Experimental results

| formula | density [g/cm³], experimental |
|---|---|
| HgO (trigonal) | 11.14 |
| Cu2SnFeS4 (stannite, average for mineral) | 4.4 |
| ZnFe2O4 (franklinite, specific gravity of mineral) | 5.32 |
| CaTh(PO4)2 (P21/c, brabantite, monazite type, X-ray density, unheated natural mineral) | 5.26 |
| KZr2(PO4)3 (X-ray density) | 3.22 |
| BeAl2O4 (chrysoberyl, alexandrite, Cr-doped, given as specific gravity) | 3.74 |
| Fe0.9Si0.1 (disordered bcc solid solution, approximate value, 298 K) | 7.55 |
| Bi2Te3 (R-3m, tellurobismuthite) | 7.815 |
| LaC2 (β) | 5 |
| MnPb3H(AsO3)3 (Pc, trigonite, X-ray density from cell, brown material, cell contents probable) | 6.33 |
| Sb (specific gravity 60/60 F, 289 K) | 6.684 |
| Ca2Cu2Si3O8(OH)4 (P21/m, kinoite) | 3.16 |
| PuO2 (cubic) | 11.46 |
| CaCO3 (R-3c, calcite, X-ray density) | 2.71 |
| ZnO2 (298 K) | 5.5 |
| H2O (hexagonal ice, 273 K) | 0.92 |